Laboratory data

compound & method & piezoelectric coefficient d15 [pC/N] \\
\hline
Ba(NO2)2(H2O) & experiment & -1 \\
PbYb0.275Nb0.275Ti0.45O3 (perovskite, 298 K) & experiment & 2100 \\
BaTiO3 (tetragonal, single-domain, 298 K) & experiment & 392 \\
Pb(Ti0.48Zr0.52)O3 (ceramic, poled ceramic) & experiment & 494 \\
LiNbO3 (approximate) & experiment & 75 \\
BaTiO3 (ceramic, poled ceramic) & experiment & 270 \\